Measured properties

Q: What density has been measured for Mg3Si4O10(OH)2 (talc, specific gravity)?
A: 2.7 g/cm³.

Q: What density has been measured for Cu2HgI4?
A: 6.009 g/cm³.

Task: give the experimental result for Na4MgV10O28(H2O)24 (huemulite, calculated from unit cell).
Answer: density 2.404 g/cm³

Task: give the experimental result for Ga (302.75 K).
Answer: density 5.878 g/cm³

Task: give the experimental result for Mg2FeH6.
Answer: density 2.76 g/cm³

Task: give the experimental result for Si3N4 (ceramic, α, sintered).
Answer: density 3.18 g/cm³

Task: give the experimental result for Sr2Al(AsO4)2(OH) (grandaite, calculated from X-ray cell).
Answer: density 4.378 g/cm³

Q: What density has been measured for ZnTe (F-43m, sphalerite type, 298 K)?
A: 5.641 g/cm³.

Q: What density has been measured for CdO (Fm-3m, rock salt, X-ray density, 300 K)?
A: 8.2386 g/cm³.

Task: give the experimental result for Al5Sb3O14(OH)2 (bahianite, calculated from X-ray cell).
Answer: density 5.26 g/cm³

Q: What density has been measured for Au (film, evaporated)?
A: 19.3 g/cm³.

Q: What density has been measured for Li2Se (Fm-3m, CaF2 type)?
A: 2.91 g/cm³.

Task: give the experimental result for ZrO2 (tetragonal, theoretical full density).
Answer: density 6.1 g/cm³

Task: give the experimental result for Sb2S3 (stibnite).
Answer: density 4.6 g/cm³

Task: give the experimental result for CuGd3SnS7 (hexagonal, calculated from X-ray cell).
Answer: density 5.69 g/cm³

Task: give the experimental result for Zn4Si2O7(OH)2(H2O) (Imm2, hemimorphite).
Answer: density 3.475 g/cm³